Reported measurements

- Ca2Ce3(CO3)5F3 (R3, röntgenite): unit cell (measured) a = 7.13 Å, c = 69.4 Å
- Ca2Al2SiO7 (P-421m, gehlenite): unit cell (measured) a = 7.68 Å, c = 5.06 Å
- LiTaO3 (R3c, 298 K): unit cell (measured) c = 13.784 Å
- Mg0.6Fe2.4O4 (Fd-3m, spinel): unit cell (measured) a = 8.37 Å